Laboratory data

formula	heat capacity (measured) [J/(mol K)]
Fe3Al2Si3O12 (Ia-3d, almandine, 298 K)	343.29
Ca(NO3)2(H2O)2 (298 K)	231.5
S (monoclinic, 273 to 306 K)	23.8
Cr (300 K)	23.47